{"formula": "NpF6 (orthorhombic)", "source": "experimental", "unit cell": "a = 9.91 Å, b = 8.97 Å, c = 5.21 Å"}
{"formula": "Se (α-monoclinic)", "source": "experimental", "unit cell": "a = 9.05 Å, b = 9.08 Å"}
{"formula": "Tm2Co7B3 (P6/mmm, 298 K)", "source": "experimental", "unit cell": "a = 5 Å"}
{"formula": "CaCO3 (aragonite)", "source": "experimental", "unit cell": "a = 4.95 Å, b = 7.96 Å, c = 5.73 Å"}
{"formula": "KNiF3 (cubic)", "source": "experimental", "unit cell": "a = 4.02 Å"}
{"formula": "Fe7S8 (powder, hexagonal pseudocell, quenched from 325 C, disordered vacancies)", "source": "experimental", "unit cell": "a = 3.45 Å, c = 5.75 Å"}
{"formula": "NaAlSi2O6 (polycrystal, jadeite, recovered from high pressure, in multiphase aggregate)", "source": "experimental", "unit cell": "a = 9.4 Å"}
{"formula": "Th2(BO4)(PO4) (monoclinic)", "source": "experimental", "unit cell": "a = 8.47 Å, b = 7.96 Å, c = 8.23 Å"}
{"formula": "LiRhO2 (R-3m, CsCl2I type)", "source": "experimental", "unit cell": "a = 3.02 Å, c = 14.3 Å"}
{"formula": "TiO2 (TiO2-II, 298 K)", "source": "experimental", "unit cell": "a = 4.51 Å"}
{"formula": "Cs0.57Rb0.43NiF3 (R-3m, 9L perovskite, BaRuO3 type)", "source": "experimental", "unit cell": "a = 6.04 Å, c = 22.14 Å"}
{"formula": "HfH2 (tetragonal, 298 K)", "source": "experimental", "unit cell": "c = 4.38 Å"}